{"formula": "DyCu4Al8", "source": "experimental", "Néel temperature [K]": 17}